Values from experiment

Measurements on Mn5Ge3 (film, hexagonal) yield a Curie temperature of 297 K.

By experiment, one obtains for Co2VGa (approximate) a Curie temperature of 350 K.

By experiment, one obtains for Fe (99.9% purity) a Curie temperature of 1040 K.

By experiment, one obtains for Fe0.69Ga0.31 a Curie temperature of 620 K.

By experiment, one obtains for YFe10Mo2 (I4/mmm, ThMn12 type) a Curie temperature of 350 K.

Measurements on Au0.799Mn0.201 yield a Curie temperature of 377 K.

Measurements on Mn0.8Zn0.2Fe1.9Ti0.1O4 yield a Curie temperature of 485 K.

Measurements on BaFe12O19 yield a Curie temperature of 712 K.

Measurements on La0.97Bi0.03MnO3 yield a Curie temperature of 224 K.

Measurements on TbAl2 yield a Curie temperature of 105 K.

Measurements on Mn0.8Cr0.2As yield a Curie temperature of 200 K.

Measurements on Dy0.40Er0.60Al2 yield a Curie temperature of 32 K.

Measurements on Rb0.5Cs0.5CoF3 (6H) yield a Curie temperature of 62 K.

By experiment, one obtains for Ni2MnSn (Fm-3m, L2_1 Heusler) a Curie temperature of 360 K.

By experiment, one obtains for Sr3Fe2WO9 (I4/m, powder, tetragonal double perovskite) a Curie temperature of 373 K.

Measurements on Ho6Mn23 (crystalline compound) yield a Curie temperature of 434 K.